Experimental results

As measured, Bi2Sr2CaCu2O8 (underdoped) is found to have a superconducting temperature of 90 K.

As measured, HgBa2CuO4 is found to have a superconducting temperature of 98 K.

As measured, ThGa2 (Cc type, tetragonal) is found to have a superconducting temperature of 2.56 K.

Ir3Lu was studied experimentally, and its superconducting temperature equals 2.89 K.

YBa2Cu3O6.957 (ceramic, zero resistance) was studied experimentally, and its superconducting temperature equals 90.5 K.

As measured, Tl2Ba2Ca3Cu4O12 (2234, body-centered tetragonal) is found to have a superconducting temperature of 115 K.

Ce3Mo6Se5 (Mo6PbS8 type) was studied experimentally, and its superconducting temperature equals 5.7 K.

As measured, H0.05Nb0.95 (bcc) is found to have a superconducting temperature of 7.83 K.

Bi1.74Pb0.38Sr1.88CuO6 (overdoped) was studied experimentally, and its superconducting temperature equals 11 K.

As measured, Ga is found to have a superconducting temperature of 1.13 K.

As measured, FeTe0.55Se0.45 is found to have a superconducting temperature of 14 K.

As measured, Bi2Sr2CaCu2O8 (Bi-2212, highest reported, possibly Pb-doped) is found to have a superconducting temperature of 90 K.